| formula | unit cell, measured |
|---|---|
| KCrO3F (I41/a, H0_4 type) | a = 5.47 Å, c = 12.92 Å |
| Pb(VO)2(PO4)2 (α) | a = 5.23 Å, b = 8.58 Å, c = 16.79 Å |
| Bi (R-3m, rhombohedral) | a = 4.53 Å, c = 11.8 Å |
| TaTe4 (P4cc, tetragonal, subcell; true cell has doubled a) | a = 6.51 Å |
| NiO (Fm-3m, film, rocksalt) | a = 4.16 Å |
| Na2Al2Si3O10(H2O)2 (natrolite) | a = 18.27 Å, b = 18.61 Å, c = 6.59 Å |
| Th (α) | a = 5.08 Å |
| YCr3S6 (orthorhombic) | b = 10.93 Å |
| Ge0.1Na0.9Sb0.9Te1.9 (cubic, metastable, quenched) | a = 6.3 Å |
| Co2MgO4 (spinel) | a = 8.12 Å |
| ZnTb6Si2S14 (hexagonal) | a = 9.77 Å, c = 5.6 Å |
| LiTa3O8 (M (intermediate-temperature)) | a = 9.41 Å, b = 11.52 Å, c = 5.05 Å |
| Kr (Fm-3m, fcc, 92 K) | a = 5.71 Å |
| YPO4 (hexagonal) | a = 6.83 Å |
| Te3SeO8 (triclinic) | a = 4.85 Å, b = 6.9 Å, c = 11.52 Å |
| VC (cubic) | a = 4.16 Å |
| Mo2C (α, subcell) | a = 4.73 Å, b = 6.04 Å, c = 5.2 Å |
| (NH4)2PtCl6 (powder, cubic) | a = 9.84 Å |
| Ni50Mn32Sn18 (Fm-3m, polycrystal, L2_1 austenite, nanocrystalline, about 7 nm crystallites, 298 K) | a = 6.01 Å |
| GeBi4Te7 (P-3m1, GeSb4Te7 type, trigonal) | a = 4.36 Å |
| K2In2Sb3 (monoclinic) | a = 15.29 Å |
| TlTcO4 (orthorhombic) | a = 5.5 Å, b = 5.75 Å, c = 13.45 Å |
| LiC6 (P6/mmm, first-stage graphite intercalation compound) | a = 4.3 Å, c = 3.71 Å |
| Nb3Au (Pm-3n, polycrystal, W3O type (cP8)) | a = 5.2 Å |
| CuSeO3(H2O)2 (chalcomenite) | a = 6.67 Å, b = 9.17 Å, c = 7.37 Å |
| Gd (Im-3m, bcc, high-temperature phase, above 1235 C) | a = 4.06 Å |
| Rb2LiVF6 (Fm-3m, cubic elpasolite, high-pressure form) | a = 8.25 Å |
| Au | a = 4.06 Å |
| Ce2Ni21B6 (Fm-3m, 298 K) | a = 10.68 Å |
| MgAl2(PO4)2(OH)2 (lazulite) | c = 7.24 Å |
| Nd11Hg45 (F-43m, Sm11Cd45 type) | a = 21.72 Å |
| Cs3Bi(NO2)6 (J2_1 or related) | a = 11.21 Å |